Reported measurements

| composition | Curie temperature [K], measured |
|---|---|
| NdS1.47 (1e+20 carriers per cm³) | 16 |
| GdFe2 (phase within multiphase Gd-Ag-Fe alloys) | 820 |
| Ba3Co2Fe24O41 (P63/mmc, Z-type hexaferrite) | 683 |
| Dy (P63/mmc, hcp) | 89 |
| Co (bulk) | 1388 |
| Mn3O4 (distorted spinel) | 42 |
| Ce2.872S4 (broad specific heat maximum) | 5.9 |
| Li0.98Fe1.02As (nominal composition, approximate value) | 160 |
| Rb2CrCl4 (ferromagnetic insulator) | 57 |
| La0.8Ca0.1Na0.1MnO3 | 300 |
| Fe2TiO4 | 142 |
| La0.65Ca0.35Mn0.9V0.1O3 | 258 |
| Pr0.63Sm0.07Sr0.3MnO3 | 211 |
| MnAs (film, free film) | 311 |
| Ni52.1Mn27.3Ga20.6 | 378 |
| Sc3In (approximate value) | 5 |
| TbZn (Pm-3m, CsCl type) | 210 |
| La0.7Ca0.1Sr0.2MnO3 | 343 |
| La0.5Ca0.5MnO3 (approximate, on cooling from paramagnetic to mainly ferromagnetic phase) | 220 |
| Na5Co3F14 (powder) | 108 |
| Sr2IrO4 (I41/acd, polycrystal, weak ferromagnetism of canted antiferromagnet, approximate) | 225 |
| LaMnO3.07 (quasi-ferromagnetic insulator) | 150 |
| Fe3Si (Fm-3m, DO3) | 839 |
| NiFeF5(H2O)2 (inverse weberite, ferrimagnetic ordering, printed as TN) | 31 |
| Pr0.2Dy0.8Al2 (in 19 kOe field) | 65 |
| Fe0.942Si0.058 | 1013 |
| MgFe2O4 (Fd-3m, spinel, depends on inversion degree, higher-magnetisation sample) | 710 |
| LaRh6B4 (hexagonal) | 6 |
| Fe92Sc8 (amorphous) | 100 |
| Ho (ferromagnetic (conical) to helical antiferromagnetic transition) | 20 |
| CaSrFeReO6 (double perovskite) | 470 |
| Fe3GeTe2 (film, two-dimensional layer, approximate) | 120 |